Experimental results

formula, source, transition pressure [kbar]
"KBr (Fm-3m, NaCl structure, to CsCl structure (Pm3m))", experimental, 18
CdSe (to NaCl (B1) structure), experimental, 32
"K0.67Na0.33AlSi3O8 (C2/m, monoclinic, Al,Si disordered, to triclinic C-1, approximate)", experimental, 12
"Sm4Bi3 (I-43d, anti-Th3P4 type, to isostructural collapsed anti-Th3P4 phase, first-order valence transition)", experimental, 27
"SrIrO3 (6H, to perovskite, 1273 K)", experimental, 45
"CaCO3 (CaCO3 II, to next high-pressure phase, second metastable transition of compressed calcite, 298 K)", experimental, 22
"GaSb (F-43m, zincblende, to A5 (beta-Sn), on increasing pressure, 298 K)", experimental, 62
"Ce (Fm-3m, α (fcc), to body-centred monoclinic α''-Ce)", experimental, 50
"BaF2 (Fm-3m, fluorite, to orthorhombic α-PbCl2 structure, static hydrostatic compression, 295 K)", experimental, 27
"Ce (polycrystal, γ, to α phase, 298 K)", experimental, 7.5
Se (insulator to metallic state), experimental, 128
"InSb (F-43m, zincblende, to orthorhombic Pmm2, on increasing pressure, 293 K)", experimental, 26
"SmS (semiconducting, to metallic intermediate-valence (golden) phase)", experimental, 6.5
"AgNO3 (I, to phase II)", experimental, 9.8
"TlI (double-layered orthorhombic, to body-centered cubic (CsCl-type) structure, approximate, 298 K)", experimental, 4.7
"PbS (Fm-3m, rock salt, to orthorhombic D2h16 structure)", experimental, 18
Pb (on increasing pressure), experimental, 142
Ba (298 K), experimental, 56
GaSb (to high-pressure phase), experimental, 80
SmS (to mixed-valence state), experimental, 6.5
K2WO4 (approximate; high-pressure structure not identified), experimental, 13
"HgCl2 (I, to phase IV, second-order, no change in space group)", experimental, 4.6
"Ce (Fm-3m, γ (fcc), to α-Ce (fcc, collapsed), approximate, 298 K)", experimental, 7
BaTe, experimental, 49
"H2O (ice VI, to ice VII)", experimental, 22
"BN (graphite-like, to diamond-like form, mainly wurtzite, onset under shock, approximate)", experimental, 120
"Fe (α, to ε-Fe, 298 K)", experimental, 130
"MnSiO3 (rhodonite, to pyroxmangite structure, approximate equilibrium boundary, 1073 K)", experimental, 30
"CeSb (Fm-3m, B1, to slightly distorted B2)", experimental, 85